According to lab measurements, Pt (Fm-3m, fcc, self-diffusion, for Pt) has an activation energy of diffusion of 257 kJ/mol.

In the laboratory, In (for Tl, 322 to 430 K) shows an activation energy of diffusion of 65 kJ/mol.

According to lab measurements, Mo (for Co, 2123 to 2623 K) has an activation energy of diffusion of 448 kJ/mol.

According to lab measurements, Nb (bcc, for Nb) has an activation energy of diffusion of 402 kJ/mol.

According to lab measurements, CaO (for Ca) has an activation energy of diffusion of 322 kJ/mol.

According to lab measurements, Mg2SiO4 (Pnma, forsterite, 18O tracer, for O, 1548 to 1898 K) has an activation energy of diffusion of 372 kJ/mol.

According to lab measurements, Fe (fcc, for Ni) has an activation energy of diffusion of 314 kJ/mol.

According to lab measurements, Zr (β, chemical diffusion, solid solution range, for O, 1273 to 1573 K) has an activation energy of diffusion of 118 kJ/mol.

According to lab measurements, BeO (for Be) has an activation energy of diffusion of 276 kJ/mol.

According to lab measurements, Hf (α, for O, 773 to 1323 K) has an activation energy of diffusion of 213 kJ/mol.

According to lab measurements, Ta (average, Arrhenius plot slightly curved, for Nb, 1194 to 2757 K) has an activation energy of diffusion of 413 kJ/mol.

In the laboratory, Ag (for Au, 923 to 1223 K) shows an activation energy of diffusion of 190 kJ/mol.

In the laboratory, Ag0.5Au0.5 (for Ag, 903 to 1283 K) shows an activation energy of diffusion of 182 kJ/mol.

According to lab measurements, CaAl2Si2O8 (anorthite, wet conditions, oxygen transported as water, for O) has an activation energy of diffusion of 110 kJ/mol.

In the laboratory, W (volume diffusion, for Th) shows an activation energy of diffusion of 500 kJ/mol.

According to lab measurements, H2Se (I, translational self-diffusion of molecules, for H2Se) has an activation energy of diffusion of 25 kJ/mol.

According to lab measurements, Fe0.928Cr0.072 (polycrystal, for Cr, 1223 to 1473 K) has an activation energy of diffusion of 262 kJ/mol.

According to lab measurements, Fe (for H, 1173 to 1623 K) has an activation energy of diffusion of 50 kJ/mol.

According to lab measurements, Cu (for D, 720 to 1200 K) has an activation energy of diffusion of 37 kJ/mol.

According to lab measurements, CaCO3 (R-3c, calcite, in CO2/H2O, for C, along c, 773 to 1073 K) has an activation energy of diffusion of 364 kJ/mol.

In the laboratory, Si (dilute, below 1700 K, for Li) shows an activation energy of diffusion of 64 kJ/mol.

In the laboratory, Al (protium, absence of trapping, for H) shows an activation energy of diffusion of 16 kJ/mol.

According to lab measurements, Al0.415Zn0.585 (polycrystal, for Zn, 528 to 611 K) has an activation energy of diffusion of 91 kJ/mol.

In the laboratory, Sn (I41/amd, β, for Sn, in the basal plane) shows an activation energy of diffusion of 105 kJ/mol.